Task: give the experimental result for Sr0.5Bi1.5O2.75 (rhombohedral Sillen phase, maximum in the melting curve of the solid solution).
Answer: melting point 960 °C

Q: What melting point has been measured for WC (hexagonal, approximate)?
A: 2800 °C.

Task: give the experimental result for Tl3AsS3 (incongruent, decomposes on fusion).
Answer: melting point 295 °C

Q: What melting point has been measured for Ta (total impurities below 150 ppm, onset of melting)?
A: 3014 °C.

Task: give the experimental result for SbBr3.
Answer: melting point 97 °C

Task: give the experimental result for Na3Th2F11 (congruent).
Answer: melting point 712 °C

Q: What melting point has been measured for La2(MoO4)3?
A: 1015 °C.

Task: give the experimental result for Cl2 (solid, freezing point).
Answer: melting point -100.98 °C

Q: What melting point has been measured for LiClO3(H2O)3 (congruent, trihydrate)?
A: 8 °C.

Q: What melting point has been measured for PbS (maximum melting point)?
A: 1114 °C.

Q: What melting point has been measured for NbC (cubic)?
A: 3600 °C.

Q: What melting point has been measured for Mg2Cu?
A: 583 °C.

Task: give the experimental result for (Na2SiO3)0.7(BaSiO3)0.3 (solid solution at melting minimum).
Answer: melting point 905 °C

Q: What melting point has been measured for Mn2TiO4?
A: 1450 °C.

Task: give the experimental result for TiMn4 (incongruent, peritectic to liquid + TiMn3; phase lies near 81.5 at.% Mn).
Answer: melting point 1230 °C

Q: What melting point has been measured for Pr (hexagonal)?
A: 931 °C.